Measured properties

| compound | gap (negative if inverted) [eV], lab-measured |
|---|---|
| HgTe (F-43m, zincblende, E(Γ6) - E(Γ8), 4.2 K) | -0.3 |
| HgTe (semimetal, bands overlap, 0 K) | -0.3 |
| HgTe (300 K) | -0.15 |